[lab-measured] Ba2Fe30O46 (X-type hexagonal ferrite): unit cell = a = 5.88 Å, c = 84.11 Å
[lab-measured] FeAsO4(H2O)2 (scorodite, Pcab setting): unit cell = a = 10 Å, b = 10.28 Å, c = 8.94 Å
[lab-measured] Ca6Fe2(SO4)2.4(B(OH)4)1.2(OH)12(H2O)25 (P31c, sturmanite): unit cell = a = 11.16 Å, c = 21.79 Å
[lab-measured] KMgF3 (perovskite): unit cell = a = 3.97 Å
[lab-measured] LaP (Fm-3m, NaCl type): unit cell = a = 6.01 Å
[lab-measured] EuB9O13(OH)4(H2O): unit cell = a = 9.86 Å, b = 16.57 Å, c = 7.69 Å
[lab-measured] CsNiBr3 (hexagonal, doubled cell with a = 7.49 A): unit cell = c = 12.48 Å
[lab-measured] Pr4As3 (I-43d, anti-Th3P4 type): unit cell = a = 8.99 Å
[lab-measured] Co3Sn2 (orthorhombic, below 550 C form): unit cell = a = 8.18 Å, b = 7.08 Å, c = 5.2 Å
[lab-measured] In2FeGaCuO7 (P63/mmc, (2,1)-type): unit cell = a = 3.34 Å, c = 28.82 Å
[lab-measured] BaZr0.4Ce0.4Y0.2O3 (powder, cubic perovskite, oxygen-deficient (O3-delta), 298 K): unit cell = a = 4.32 Å
[lab-measured] TmNiBN (tetragonal): unit cell = a = 3.44 Å, c = 7.51 Å